Reported measurements

formula, source, density [g/cm³]
KCl (4 K), measured, 2